Experimental results

compound & method & unit cell \\
\hline
Cs2(AuI2)(AuCl4) (I4/mmm, powder, tetragonal distorted perovskite) & experiment & a = 7.548 Å, c = 10.974 Å \\